compound & method & core-level binding energy [eV] \\
\hline
Eu2O3 (3d5/2, relative to vacuum level, for Eu) & experiment & 1141.3 \\
Cu (2p3/2, for Cu) & experiment & 933.1 \\
Al(OH)3 (P21/c, gibbsite, O 1s, for O) & experiment & 533 \\
GdFeO3 (powder, orthorhombic perovskite, 2p1/2, for Fe) & experiment & 723.6 \\
Bi (5d3/2, for Bi) & experiment & 26.94 \\
LiNi0.8Co0.1Mn0.1O2 (R-3m, powder, α-NaFeO2 type, Ni 2p3/2, fitted Ni3+ component, C 1s at 284.6 eV, for Ni) & experiment & 855.4 \\
Zn (2p1/2, apparently relative to vacuum level, for Zn) & experiment & 1049.4 \\
SnS (3d5/2, for Sn) & experiment & 485.4 \\
Mo (3d5/2, for Mo) & experiment & 227.6 \\
Fe2O3 (2p3/2, for Fe) & experiment & 710.7 \\
LiF (F 1s, LiF component in surface film on cycled battery cathode, for F) & experiment & 685.5 \\
Pb (4f7/2, for Pb) & experiment & 136 \\
Ca(OH)2 (film, 2p3/2, component in mixed conversion layer, for Ca) & experiment & 346.1 \\
KSbF6 (3d5/2, for Sb) & experiment & 532.5 \\
SiO2 (amorphous, film, 2p, Si4+ state, 2 nm natural oxide between TiO2 and Si, for Si) & experiment & 102.8 \\
Na2SeO3 (3p3/2, for Se) & experiment & 164 \\